Q: What standard entropy has been measured for CoO (298 K)?
A: 12.63 cal/(mol K).

Task: give the experimental result for Sr2SiO4 (298 K).
Answer: standard entropy 36 cal/(mol K)

Q: What standard entropy has been measured for La2(SO4)3(H2O)9 (298 K)?
A: 152 cal/(mol K).

Task: give the experimental result for PbI2 (CdI2 type, 298 K).
Answer: standard entropy 41.869 cal/(mol K)

Task: give the experimental result for K2Si4O9 (A, 298 K).
Answer: standard entropy 63.5 cal/(mol K)

Q: What standard entropy has been measured for AlI3 (298.15 K)?
A: 45.3 cal/(mol K).

Q: What standard entropy has been measured for Fe4N (α, 298 K)?
A: 37.2 cal/(mol K).

Q: What standard entropy has been measured for KBr (300 K)?
A: 22.985 cal/(mol K).

Task: give the experimental result for Na2ZrSiO5 (298 K).
Answer: standard entropy 43.5 cal/(mol K)

Q: What standard entropy has been measured for CsCl (298 K)?
A: 24 cal/(mol K).

Task: give the experimental result for Ca3Al2O6 (298 K).
Answer: standard entropy 49.1 cal/(mol K)

Q: What standard entropy has been measured for CaFe(SiO3)2 (hedenbergite)?
A: 40.7 cal/(mol K).

Q: What standard entropy has been measured for CsI (298 K)?
A: 29.41 cal/(mol K).

Task: give the experimental result for TiCl3 (R-3, BiI3 type, 298 K).
Answer: standard entropy 33.4 cal/(mol K)

Task: give the experimental result for Sr2SiO4 (298 K).
Answer: standard entropy 36.6 cal/(mol K)

Task: give the experimental result for Fe3C (298 K).
Answer: standard entropy 25 cal/(mol K)

Task: give the experimental result for CaCl2 (298 K).
Answer: standard entropy 27.2 cal/(mol K)

Task: give the experimental result for BN (298 K).
Answer: standard entropy 3.54 cal/(mol K)

Task: give the experimental result for AgSCN (thiocyanate, 298 K).
Answer: standard entropy 31.3 cal/(mol K)

Q: What standard entropy has been measured for Na2SO4(H2O)10 (includes residual entropy, 298.15 K)?
A: 141.46 cal/(mol K).

Q: What standard entropy has been measured for BeAl2O4 (298 K)?
A: 15.84 cal/(mol K).

Q: What standard entropy has been measured for AgIO3 (298 K)?
A: 37.5 cal/(mol K).

Task: give the experimental result for Zn3As2 (298 K).
Answer: standard entropy 39.4 cal/(mol K)

Task: give the experimental result for FeCO3 (298 K).
Answer: standard entropy 22.97 cal/(mol K)